The band gap is 0 eV for LaRhSi2, 0 eV for Pd2Si, 0 eV for MnSi and 1.5 eV for Sm2Mn3Sb4S12.